Values from experiment

K3AsO4 by measurement -> melting point 1310 °C